Reported measurements

In the laboratory, SN (P21/c, polymeric (SN)x, shorter of two intrachain bonds, for S-N) shows a bond length of 1.6 Å.
According to lab measurements, La0.7Sr0.3MnO3 (for Mn-O, 298 K) has a bond length of 1.9 Å.
According to lab measurements, LiYbF4 (I41/a, scheelite, for Yb-F) has a bond length of 2.2 Å.
In the laboratory, PtP2 (Pa-3, pyrite, for Pt-P) shows a bond length of 2.4 Å.
In the laboratory, Mn2SiO4 (Pnma, olivine type, T-O(3) bond of tetrahedron, for Si-O) shows a bond length of 1.6 Å.
In the laboratory, KCl (Fm-3m, NaCl type, for K-Cl) shows a bond length of 3.1 Å.
In the laboratory, Li (Fm-3m, fcc, for Li-Li) shows a bond length of 3.1 Å.
In the laboratory, MgUO2(SO4)2(H2O)11 (C2/c, uranyl oxygen, for U-O) shows a bond length of 1.8 Å.
In the laboratory, Cs2UO2Cl4 (equatorial U-Cl bond, not the shorter U-O bond, for U-Cl) shows a bond length of 2.7 Å.
According to lab measurements, Po (R-3m, β-Po, for Po-Po) has a bond length of 3.4 Å.
In the laboratory, Al9BaFe2 (P6/mmm, for Fe-Al) shows a bond length of 2.3 Å.
In the laboratory, La (hexagonal (α), for La-La) shows a bond length of 3.7 Å.
In the laboratory, Ce3B2N4 (Immm, powder, for B-B) shows a bond length of 1.8 Å.
According to lab measurements, Na2NpO4 (Fmmm, β, shorter neptunyl bond (2x), for Np-O) has a bond length of 1.9 Å.
In the laboratory, CsCr3O8 (Cr(VI), tetrahedral, for Cr-O) shows a bond length of 1.6 Å.
In the laboratory, CsNd(PO3)4 (I-43d, β, average, 8-coordinate Nd, for Nd-O) shows a bond length of 2.5 Å.